Experiment gives Rb2Cu(SO4)2(H2O)6 (P21/c, at 589 nm, greatest principal value) a refractive index of 1.5036.

Experiment gives BaTiO3 (at 532.1 nm, along c) a refractive index of 2.4128.

Experiments find that La2(CO3)3(H2O)9 (at 589 nm, lanthanite, greatest principal value) has a refractive index of 1.613.

Experiment gives P (at 656 nm, isometric (colorless or yellow)) a refractive index of 2.093.

Experiments find that Ta2O5 (amorphous, film, at 500 nm, ion-beam sputtered, annealed at 300 C) has a refractive index of 2.125.

Experiments find that NaAl3(PO4)2(OH)4(H2O)2 (at 589 nm, wardite) has a refractive index of 1.59.

Experiment gives Ta2O5 (film, at 550 nm, substrate at 523 K) a refractive index of 2.1.

Experiment gives Lu2SiO5 (C2/c, monoclinic C2/c) a refractive index of 1.82.